| Crystal | Band gap (eV) |
|---|---|
| BiSBr | 1.88 |
| Te2Br | 0.6 |